Experimental results

Experiments find that SrFe12O19 (4f2 site, for Fe, 300 K) has a quadrupole splitting of 0.38 mm/s. Experiment gives Li2.29Ti2.83Fe0.13O7 (Pnma, ramsdellite, octahedral Fe(III), 13% subspectrum, for Fe) a quadrupole splitting of 1.12 mm/s. Experiment gives V2Te2O9 (for Te, 80 K) a quadrupole splitting of 6.88 mm/s. Experiment gives FeS2 (Pnnm, marcasite, for Fe, 298 K) a quadrupole splitting of 0.5 mm/s. Experiments find that Li5NpO6 (for Np, 4.2 K) has a quadrupole splitting of 35 mm/s. Experiment gives Li5Sn2 (6c site, for Sn, 298 K) a quadrupole splitting of 0.69 mm/s. Experiment gives GdFe3 (R-3m, PuNi3 type, h1 site, for Fe, 4.2 K) a quadrupole splitting of 0.48 mm/s. Experiments find that Li13Sn5 (first 2d site, for Sn, 298 K) has a quadrupole splitting of 0.39 mm/s. Experiments find that LaFeO3 (perovskite, magnetically split spectrum, high-spin Fe3+, for Fe, 77 K) has a quadrupole splitting of 0.02 mm/s. Experiments find that Ti0.85Fe0.15O2 (P42/mnm, powder, rutile, Fe3+ doublet, mechanically alloyed TiO2 + Fe2O3, for Fe, 298 K) has a quadrupole splitting of 0.69 mm/s. Experiments find that Nd2Fe11.96Si2.04B (4c site, for Fe, 85 K) has a quadrupole splitting of 0.897 mm/s. Experiment gives KFe3(SO4)2(OH)6 (powder, jarosite, K-rich natural mineral, Chino mine, for Fe, 193 K) a quadrupole splitting of 1.27 mm/s. Experiment gives CdIn2Te4 (for Te) a quadrupole splitting of 3.2 mm/s. Experiment gives Mg2.2Fe2.3Mn0.1Si2.9Al2.4(OH)7.9O10 (chlorite, Fe3+, for Fe, 298 K) a quadrupole splitting of 0.7 mm/s. Experiments find that FeAsS (arsenopyrite, main Fe site with 3S3As ligands, natural sample, for Fe) has a quadrupole splitting of 1.11 mm/s. Experiments find that ZnFe2O4 (Fd-3m, normal spinel, octahedral B-site Fe3+, paramagnetic state, for Fe, 298 K) has a quadrupole splitting of 0.333 mm/s. Experiments find that Zn0.45Fe2.55O4 (powder, spinel, octahedral B site, non-magnetic doublet component, for Fe, 298 K) has a quadrupole splitting of 0.46 mm/s. Experiments find that Ca0.5La0.5FeO2.701 (powder, perovskite, Fe2+, S=1, tetrahedral or pyramidal, magnetically split, negative sign, for Fe) has a quadrupole splitting of 1.43 mm/s. Experiments find that TeCl4 (for Te, 4.2 K) has a quadrupole splitting of 3.45 mm/s. Experiments find that Fe3(SiO4)2 (laihunite, Fe2+ at M1, for Fe) has a quadrupole splitting of 2.75 mm/s. Experiment gives RbFeF3 (powder, tetragonal distorted perovskite, antiferromagnetic state, for Fe, 88 K) a quadrupole splitting of 0.15 mm/s. Experiment gives SnF2 (powder, for Sn, 298 K) a quadrupole splitting of 1.56 mm/s. Experiment gives Fe1.05Te (Fe1/1 site, magnetically ordered state, from sextet fit, for Fe, 4.2 K) a quadrupole splitting of 0.01 mm/s. Experiments find that LiFePO4 (triphylite, natural mineral, high-spin Fe(II), for Fe) has a quadrupole splitting of 2.949 mm/s.